Reported measurements

UN by measurement -> melting point 2850 °C